{"formula": "Bi0.83Sb0.17 (thermal gap, low temperature, resistance vs temperature)", "source": "measured", "band gap [eV]": 0.02}
{"formula": "Bi2InNbO7", "source": "measured", "band gap [eV]": 2.7}
{"formula": "Cu2MgSn3S8 (powder, cubic)", "source": "measured", "band gap [eV]": 1.65}
{"formula": "AgGaO2 (β)", "source": "measured", "band gap [eV]": 2.1}
{"formula": "NaF (Fm-3m, NaCl structure, approximate value)", "source": "measured", "band gap [eV]": 12.0}
{"formula": "CdS (P63mc, wurtzite)", "source": "measured", "band gap [eV]": 2.58}
{"formula": "HfO2 (film, crystalline anodic oxide on Hf)", "source": "measured", "band gap [eV]": 5.1}
{"formula": "LiGaSe2", "source": "measured", "band gap [eV]": 3.57}